Measurements on Zn (volume diffusion, for Zn, 573 to 673 K) yield a diffusion prefactor D0 of 0.4 cm²/s. By experiment, one obtains for Fe0.96Sb0.04 (chemical interdiffusion, for Sb, 1053 to 1223 K) a diffusion prefactor D0 of 43 cm²/s.